Laboratory data

| formula | formation enthalpy [kcal/mol], lab-measured |
|---|---|
| SrS (298 K) | -108 |
| (NH3OH)2SO4 | -280 |
| N2H4(H2SO4) | -228 |
| CuCl2 (298 K) | -49 |
| MgF2 (sellaite) | -269 |
| CdTe | -23 |
| Na2Se(H2O)4.5 (298 K) | -398 |
| Ba3N2 (298 K) | -91 |